## LiNiO2 (R-3m, O3 layered, rhombohedral)
Measured results
unit cell: a = 2.89 Å, c = 14.23 Å

## Ni3Ge (Pm-3m, Cu3Au type)
Measured results
unit cell: a = 3.56 Å

## Mg3N2 (cubic)
Measured results
unit cell: a = 9.95 Å

## CrCl2 (orthorhombic)
Measured results
unit cell: a = 5.99 Å, b = 6.65 Å, c = 3.48 Å

## DyOI (P4/nmm, PbFCl type)
Measured results
unit cell: a = 3.94 Å, c = 9.18 Å

## Sn19.9In4.1As20.02I8 (clathrate-I)
Measured results
unit cell: a = 11.17 Å

## DyFe11Ti (I4/mmm, ThMn12 type)
Measured results
unit cell: a = 8.52 Å, c = 4.8 Å

## SbSI (orthorhombic, ferroelectric, Pna21 setting)
Measured results
unit cell: a = 8.53 Å, b = 10.14 Å, c = 4.1 Å

## La(Co0.67Sb0.33)O3 (orthorhombic perovskite)
Measured results
unit cell: a = 5.57 Å, b = 5.57 Å, c = 7.87 Å

## MnSeO4 (β, ZnSO4 type)
Measured results
unit cell: c = 7.03 Å

## AgGaGeSe4 (tetragonal, reported as a compound, later found to be a solid solution)
Measured results
unit cell: a = 5.83 Å, c = 10.38 Å

## Lu (hcp)
Measured results
unit cell: a = 3.5 Å

## BaCo1.2Ti1.2Fe9.6O19 (P63/mmc, ceramic, M-type hexaferrite, sintered with 3 wt% Bi2O3)
Measured results
unit cell: a = 5.89 Å, c = 23.23 Å

## NH4Br (P4/nmm, γ)
Measured results
unit cell: c = 4.04 Å

## Mn0.54Ti0.41O (Fm-3m, NaCl type)
Measured results
unit cell: a = 4.44 Å

## MoNb15O40F (monoclinic)
Measured results
unit cell: a = 22.29 Å, b = 3.83 Å, c = 20.27 Å

## KNO3 (aragonite type, phase stable below 127 C)
Measured results
unit cell: a = 5.42 Å, b = 9.17 Å, c = 6.45 Å

## PbNb2O6 (tetragonal tungsten bronze type, non-polar phase, above the Curie point)
Measured results
unit cell: a = 12.46 Å, c = 3.91 Å

## Cu3SbS3.25 (tetrahedrite)
Measured results
unit cell: a = 10.34 Å

## CdNa(PO3)3
Measured results
unit cell: a = 14.62 Å, b = 14.62 Å, c = 14.78 Å

## CrBr2 (CrBr2 type, monoclinic)
Measured results
unit cell: a = 7.11 Å, b = 3.65 Å, c = 6.22 Å

## AlOOH (diaspore)
Measured results
unit cell: a = 4.41 Å, b = 9.4 Å, c = 2.84 Å

## TiP (P63/mmc, AsTi type)
Measured results
unit cell: a = 3.48 Å

## C (graphite)
Measured results
unit cell: a = 2.46 Å